Experimental results

## AlSb
Experimental results
smallest direct gap: 2.15 eV

## C (diamond, 298 K)
Experimental results
smallest direct gap: 7.3 eV

## ZnGeP2 (I-42d, chalcopyrite, A transition, pseudodirect material, 300 K)
Experimental results
smallest direct gap: 2.37 eV

## CdGa2Se4 (I-4, direct, optical absorption)
Experimental results
smallest direct gap: 2.43 eV

## FeSi2 (Cmce, β, p-type, from fit to temperature dependence, optical absorption, 300 K)
Experimental results
smallest direct gap: 0.87 eV

## ZnIn2Se4 (I-4, thiogallate, optical, 300 K)
Experimental results
smallest direct gap: 1.82 eV

## GaP (at Gamma point, 0 K)
Experimental results
smallest direct gap: 2.9 eV

## CdGa2S4 (I-4, defect chalcopyrite, E parallel to c, polarized absorption, along c)
Experimental results
smallest direct gap: 3.25 eV

## Fe0.85Co0.15Si2 (film, β, orthorhombic, ion-beam synthesized buried layer in Si, optical absorption)
Experimental results
smallest direct gap: 0.7 eV

## GaP (0 K)
Experimental results
smallest direct gap: 2.88 eV

## LiNbO3 (optical absorption)
Experimental results
smallest direct gap: 3.8 eV

## Mg2Ge (Fm-3m, CaF2 type)
Experimental results
smallest direct gap: 1.8 eV